Al65Cu20Fe15 (icosahedral quasicrystal, 298 K) by measurement -> elastic constant C44 68.1 GPa
Cu (copper, 298 K) by measurement -> elastic constant C44 75.3 GPa
(NH4)2BeF4 (200 K) by measurement -> elastic constant C44 9.67 GPa
UPt3 (P63/mmc, hexagonal, 300 K) by measurement -> elastic constant C44 37.9 GPa
Al (Fm-3m, fcc, 300 K) by measurement -> elastic constant C44 28.21 GPa
In (tetragonal, adiabatic, 300 K) by measurement -> elastic constant C44 6.51 GPa
H2O (ice, adiabatic, artificial ice, corrected to -16 C, 257 K) by measurement -> elastic constant C44 3.19 GPa
GaSb by measurement -> elastic constant C44 44.4 GPa